Experimental results

compound	cohesive energy (measured) [eV per atom]
PuO2 (cubic, atomization enthalpy at 298 K, 298 K)	6.59
Hg (solid, latent heat of sublimation, 200 K)	0.65
Hg (solid, 0 K)	0.66464
K	1
I (standard enthalpy of atomisation from the element's standard state, not 0 K energy)	1.107
Na (heat of vaporisation to monatomic gas, extrapolated to 0 K, 0 K)	1.1275
Ne (solid)	0.02
NaCl (from experimental ionic cohesive energy, ionization energy and electron affinity)	3.2